Values from experiment

By experiment, one obtains for Na (polycrystal) a work function of 2.7 eV.
By experiment, one obtains for Ga a work function of 4 eV.
Measurements on Rb yield a work function of 2.16 eV.
By experiment, one obtains for Nb ((100) face, bcc) a work function of 4 eV.
By experiment, one obtains for Ni (film, polycrystalline) a work function of 5.15 eV.
By experiment, one obtains for Ta (average of literature values) a work function of 4.13 eV.
Measurements on Cr2B (298 K) yield a work function of 2.58 eV.
Measurements on Ba yield a work function of 2.29 eV.
Measurements on Sc2O3 (effective work function at T, 1400 K) yield a work function of 3.8 eV.
Measurements on K (approximate, surface-state dependent) yield a work function of 2.25 eV.
By experiment, one obtains for Sb a work function of 4.6 eV.
Measurements on Ta (Richardson plot value, temperature dependence neglected) yield a work function of 4.19 eV.
By experiment, one obtains for Ag (film, epitaxial layer) a work function of 4.52 eV.
Measurements on W ((211) face) yield a work function of 4.5 eV.
By experiment, one obtains for Si a work function of 4.91 eV.
By experiment, one obtains for Ge (film, clean surface, mostly evaporated films) a work function of 4.78 eV.
Measurements on Mg yield a work function of 3.6 eV.
Measurements on Ag (873 K) yield a work function of 4.58 eV.
Measurements on Nb (Im-3m, (110) face, bcc) yield a work function of 4.87 eV.
Measurements on Nb ((001) face) yield a work function of 4.02 eV.
By experiment, one obtains for Cu3Ge (film, epitaxial film on sapphire, average of local values) a work function of 4.47 eV.
Measurements on Fe (β) yield a work function of 4.62 eV.
Measurements on Cd yield a work function of 4 eV.
By experiment, one obtains for Ta (polycrystal, bcc) a work function of 4.15 eV.
Measurements on Mg yield a work function of 3.78 eV.
Measurements on In (polycrystal) yield a work function of 4.15 eV.
Measurements on Ge ((111) face, p-type) yield a work function of 4.8 eV.
By experiment, one obtains for Ta ((110) face, bcc) a work function of 4.8 eV.
By experiment, one obtains for W ((110) face) a work function of 5.1 eV.
By experiment, one obtains for K a work function of 2.21 eV.
By experiment, one obtains for GaAs ((110) face, n-type) a work function of 4.71 eV.
Measurements on K (bcc, printed beside the (100) row; possibly polycrystalline or film, orientation mark not legible) yield a work function of 2.3 eV.